Experimental results

Task: give the experimental result for Rb2CdBr4.
Answer: melting point 359 °C

Q: What melting point has been measured for TlBr (Pm-3m, CsCl type)?
A: 480 °C.